Reported measurements

compound, source, resistivity [μΩ cm]
Cu0.335Mn0.665 (373 K), lab-measured, 139